Values from experiment

formula	activation energy of diffusion (experimental) [kJ/mol]
Ti (alpha, for Cu, 1030 to 1100 K)	195